Experiments find that SiO2 (polycrystal, density 2630 kg/m3) has a Young's modulus of 90 GPa.
Experiments find that As2Se3 (amorphous) has a Young's modulus of 17 GPa.
Experiment gives Cu (annealed, 773 K) a Young's modulus of 107 GPa.
Experiment gives Cr (whisker) a Young's modulus of 241.3 GPa.
Experiments find that Al (along [100]) has a Young's modulus of 62.8 GPa.
Experiments find that Ti3AlC2 (polycrystal, fine-grained) has a Young's modulus of 304 GPa.
Experiments find that NaCl (approximate, 298 K) has a Young's modulus of 33 GPa.
Experiment gives Cu (polycrystal, commercial 99.99% Cu rod, R300 temper) a Young's modulus of 127 GPa.
Experiment gives Cu (polycrystal, 99.95% pure, annealed, 298 K) a Young's modulus of 110 GPa.
Experiments find that AlN (whiskers) has a Young's modulus of 380 GPa.
Experiments find that Rh (Fm-3m, fcc) has a Young's modulus of 359 GPa.
Experiments find that Al70.5Pd21Mn8.5 (icosahedral quasicrystal, 298 K) has a Young's modulus of 194 GPa.
Experiment gives ZrB2 (P6/mmm, C32) a Young's modulus of 470 GPa.
Experiments find that Ag0.7Pd0.3 has a Young's modulus of 116 GPa.
Experiments find that Si3N4 (ceramic, phenacite type) has a Young's modulus of 230 GPa.
Experiment gives ZrB2 (polycrystal average from single-crystal elastic constants, 298 K) a Young's modulus of 525 GPa.
Experiment gives Ni (commercial-purity wrought nickel, 298 K) a Young's modulus of 207 GPa.
Experiments find that Al2O3 (ceramic, typical value, density 3.75 g/cm3, not fully dense) has a Young's modulus of 310 GPa.
Experiment gives SN (along b) a Young's modulus of 29.8 GPa.
Experiments find that La (hcp) has a Young's modulus of 34 GPa.
Experiment gives Be a Young's modulus of 309 GPa.
Experiment gives Cu (polycrystal, annealed, commercial purity) a Young's modulus of 117.21 GPa.
Experiments find that Re (473 K) has a Young's modulus of 443 GPa.
Experiments find that Al2O3 (R-3c, polycrystal, α (corundum), approximate value, 298 K) has a Young's modulus of 400 GPa.
Experiments find that Mn (I-43m, α, 298 K) has a Young's modulus of 198 GPa.
Experiments find that AuSn4 (Aea2, orthorhombic) has a Young's modulus of 71 GPa.
Experiments find that Fe80B20 (amorphous, magnetically saturated, quenched ribbon, Allied Chemical sample, 298 K) has a Young's modulus of 169 GPa.
Experiment gives WC a Young's modulus of 689.48 GPa.
Experiment gives Al2SiO4F2 (topaz, along 45 deg between a and b) a Young's modulus of 311.9 GPa.
Experiments find that Cu (polycrystal, cold-rolled, textured, along transverse direction) has a Young's modulus of 140 GPa.
Experiments find that Be (polycrystal, fine grain) has a Young's modulus of 310 GPa.
Experiments find that Mn0.45Zn0.50Fe2.05O4 (ceramic) has a Young's modulus of 178 GPa.